LaB6 by measurement -> Debye temperature 885 K
Te (effective value at T near half the Debye temperature, calorimetric) by measurement -> Debye temperature 130 K
Ba8Ag3.4Ge41.5 (calorimetric) by measurement -> Debye temperature 260 K
Ne (solid, fitted where Cv is about half the Dulong-Petit value, calorimetric) by measurement -> Debye temperature 63 K
C8Cs (calorimetric) by measurement -> Debye temperature 341 K
Mn2SiO4 (derived from measured elastic moduli at T, elastic, 500 K) by measurement -> Debye temperature 525 K
Si (elastic) by measurement -> Debye temperature 649 K
Nd (hexagonal, low-temperature value) by measurement -> Debye temperature 157 K
Si (from specific heat at half the Dulong-Petit value, calorimetric) by measurement -> Debye temperature 625 K
Ni (chosen to fit specific heat at 100-300 K, calorimetric, 100 to 300 K) by measurement -> Debye temperature 375 K
Nd (α, value at 0 K, elastic) by measurement -> Debye temperature 163 K
Si by measurement -> Debye temperature 640 K
In (from room-temperature elastic constants, elastic, 298 K) by measurement -> Debye temperature 90 K
CaF2 (Fm-3m, fluorite, low-temperature value, calorimetric) by measurement -> Debye temperature 510 K
Au (from specific heat between 1/2 and 3/4 of the Debye temperature, calorimetric) by measurement -> Debye temperature 185 K
USnCo (P-62m, Fe2P type) by measurement -> Debye temperature 194 K
LiF (from heat capacity near T = half theta, calorimetric) by measurement -> Debye temperature 680 K
RbBr (from low-temperature T^3 heat capacity, calorimetric) by measurement -> Debye temperature 131 K
Rb (for T near half the Debye temperature, calorimetric) by measurement -> Debye temperature 60 K
V (Im-3m, A2) by measurement -> Debye temperature 383 K
SnS (orthorhombic layer, three-dimensional Debye fit over narrow temperature range, calorimetric) by measurement -> Debye temperature 300 K
W by measurement -> Debye temperature 348 K
CuCl (F-43m, sphalerite, 300 K) by measurement -> Debye temperature 240 K
Sn (gray, chosen to fit specific heat at 100-300 K, calorimetric, 100 to 300 K) by measurement -> Debye temperature 240 K